According to lab measurements, K0.95Li0.05Ta0.40Nb0.60O3 (cooling run, unpoled) has a ferroelectric Curie temperature of 423 K.
In the laboratory, BaTi2O5 (C2) shows a ferroelectric Curie temperature of 750 K.
In the laboratory, PbZr0.53Ti0.47O3 (perovskite, approximate, morphotropic phase boundary composition) shows a ferroelectric Curie temperature of 660 K.
In the laboratory, CsH2PO4 shows a ferroelectric Curie temperature of 151.5 K.
In the laboratory, CsH2AsO4 shows a ferroelectric Curie temperature of 144 K.
According to lab measurements, K3Li2Nb5O15 (K2O:Li2O:Nb2O5 = 32:23:45 mol%) has a ferroelectric Curie temperature of 765 K.
In the laboratory, TbMnO3 shows a ferroelectric Curie temperature of 28 K.
In the laboratory, Ca10Y0.333(PO4)7 (whitlockite type, noncentrosymmetric to centrosymmetric transition) shows a ferroelectric Curie temperature of 1123 K.
According to lab measurements, KH2AsO4 has a ferroelectric Curie temperature of 96.15 K.
According to lab measurements, Pb5Cr3F19 (I4cm) has a ferroelectric Curie temperature of 555 K.
According to lab measurements, K3Li2Nb5O15 has a ferroelectric Curie temperature of 693 K.
In the laboratory, Pb5Ge3O11 (at 1 bar) shows a ferroelectric Curie temperature of 450 K.
According to lab measurements, PbFe0.6667W0.3333O3 (perovskite) has a ferroelectric Curie temperature of 190 K.
In the laboratory, KNbO3 shows a ferroelectric Curie temperature of 683 K.
In the laboratory, BiFeO3 shows a ferroelectric Curie temperature of 1100 K.
In the laboratory, BaBi0.7W0.3O3 shows a ferroelectric Curie temperature of 723 K.
According to lab measurements, RbFe(MoO4)2 (zero field, magnetically induced, polarisation along c) has a ferroelectric Curie temperature of 3.9 K.
In the laboratory, BaTiO3 (perovskite, cubic to tetragonal transition) shows a ferroelectric Curie temperature of 403 K.
According to lab measurements, KNb0.94Ta0.06O3 has a ferroelectric Curie temperature of 656 K.
According to lab measurements, TbMnO3 (approximate, onset of spiral magnetic order) has a ferroelectric Curie temperature of 28 K.
In the laboratory, YMnO3 (P63cm, hexagonal P6_3cm) shows a ferroelectric Curie temperature of 1258 K.
According to lab measurements, (NH4)2(SO4)0.78(BeF4)0.22 has a ferroelectric Curie temperature of 189 K.
In the laboratory, CsH2AsO4 shows a ferroelectric Curie temperature of 149 K.
According to lab measurements, BaTiO3 (cubic m3m to tetragonal 4mm transition, first order) has a ferroelectric Curie temperature of 393 K.
According to lab measurements, PbTiO3 (perovskite) has a ferroelectric Curie temperature of 763 K.
According to lab measurements, BaTiO3 (perovskite, approximate value) has a ferroelectric Curie temperature of 400 K.
According to lab measurements, BaTiO3 (perovskite, cubic to first ferroelectric phase) has a ferroelectric Curie temperature of 403 K.
According to lab measurements, K3WO3F3 (cubic Fm-3m to polar tetragonal I4mm; second transition to monoclinic Cm at lower temperature) has a ferroelectric Curie temperature of 452 K.
According to lab measurements, Pb3Fe2TeO9 (perovskite) has a ferroelectric Curie temperature of 170 K.
In the laboratory, GeTe (cubic to rhombohedral transition) shows a ferroelectric Curie temperature of 670 K.
In the laboratory, Pb0.987Ge0.013Te (5.4e+17 carriers per cm³, n-type, from soft-mode frequency, cubic to rhombohedral) shows a ferroelectric Curie temperature of 47 K.
According to lab measurements, Zn0.91Li0.09O (wurtzite) has a ferroelectric Curie temperature of 470 K.